Reported measurements

LaRhSi (cubic) | lab-measured | superconducting temperature 4.3 K
Nb0.137Ti0.76Ta0.103 (Im-3m, β (bcc)) | lab-measured | superconducting temperature 6.7 K
KTl1.5C4 (first stage graphite intercalation compound) | lab-measured | superconducting temperature 2.7 K
Cu61Sn39 (amorphous, metallic glass) | lab-measured | superconducting temperature 1.9 K
NbO | lab-measured | superconducting temperature 1.5 K
La1.85Sr0.15CuO4 (approximate composition and temperature) | lab-measured | superconducting temperature 35 K
La (hexagonal close-packed) | lab-measured | superconducting temperature 4.9 K
Li2Pd3B (P4332, polycrystal, zero magnetic field) | lab-measured | superconducting temperature 7.2 K
CoTi2 (Fd-3m, E9_3) | lab-measured | superconducting temperature 3.4 K
Tl2Ba2Ca3Cu4O12 (I4/mmm, tetragonal, unspecified oxygen excess delta) | lab-measured | superconducting temperature 114 K
Ag7O8HF2 (cubic) | lab-measured | superconducting temperature 1.4 K
V2Zr (Fd-3m, C15) | lab-measured | superconducting temperature 8.8 K
NbN (approximate) | lab-measured | superconducting temperature 15 K
Ta3Sb (Pm-3n, A15) | lab-measured | superconducting temperature 0.7 K
Sr2RuO4 (residual resistivity ratio 1506) | lab-measured | superconducting temperature 1.4 K
CdHg | lab-measured | superconducting temperature 2.1 K
Nb0.4Ru0.6 | lab-measured | superconducting temperature 2.5 K
YTe (Fm-3m, NaCl type) | lab-measured | superconducting temperature 2 K
Hf (hexagonal) | lab-measured | superconducting temperature 0.13 K
Nb0.139Mo0.323Ru0.347Rh0.091Pd0.100 (P63/mmc, hcp) | lab-measured | superconducting temperature 6.2 K
Ga (highest-Tc crystalline phase) | lab-measured | superconducting temperature 7.8 K
Ba(Fe0.88Co0.12)2As2 (onset, transition width about 3 K) | lab-measured | superconducting temperature 22 K
Hg0.5Pb0.5Ba2Ca2Cu3O8 (P4/mmm, tetragonal) | lab-measured | superconducting temperature 103 K
Cr3Ir (Pm-3n, A15) | lab-measured | superconducting temperature 0.17 K